Measured properties

Task: give the experimental result for Fe7Si8O22(OH)2 (at 589 nm, grünerite, single value).
Answer: refractive index 1.71

Q: What refractive index has been measured for LiAlSi2O6 (C2, at 589 nm, spodumene, middle principal value)?
A: 1.659.

Q: What refractive index has been measured for (NH4)3H(SO4)2 (at 589 nm, letovicite, natural, greatest principal value)?
A: 1.525.

Q: What refractive index has been measured for HgCl (at 589 nm, calomel, tetragonal, in the basal plane)?
A: 1.973.

Q: What refractive index has been measured for YPO4 (at 589 nm, xenotime, natural mineral, along c)?
A: 1.816.

Task: give the experimental result for PbS (at 589 nm, galena, cleavage surface).
Answer: refractive index 4.3

Task: give the experimental result for CaAl2Si4O12(H2O)2 (at 589 nm, wairakite, middle principal value).
Answer: refractive index 1.5

Q: What refractive index has been measured for HAl(UO2)4(PO4)4(H2O)40 (P42/n, at 589 nm, uranospathite, approximate, least principal value)?
A: 1.492.

Task: give the experimental result for NaBi(MoO4)2 (I41/a, at 404.6 nm, scheelite type, along c).
Answer: refractive index 2.341

Q: What refractive index has been measured for TiO2 (I41/amd, at 550 nm, anatase, mean index)?
A: 2.55.

Task: give the experimental result for BaCa2Al6Si9O30(H2O)2 (at 589 nm, armenite, middle principal value).
Answer: refractive index 1.559

Q: What refractive index has been measured for LiTaO3 (at 632.8 nm, 3m, near-stoichiometric Li/Ta=0.992, along c)?
A: 2.1762.